Values from experiment

When K2NdCl5 (incongruent) is measured, the melting point is 590 °C. Researchers measured Hf and found that its melting point is 2223 °C. When Ti (rounded to nearest 10 C) is measured, the melting point is 1670 °C. Researchers measured SnI4 (Pa-3) and found that its melting point is 144.5 °C. Researchers measured KNO3 (trigonal) and found that its melting point is 334 °C. Researchers measured CdCe2Se4 (I-43d, Th3P4 type) and found that its melting point is 1447 °C. Researchers measured NdAlO3 and found that its melting point is 2090 °C. Researchers measured Mn2SiO4 and found that its melting point is 1326 °C.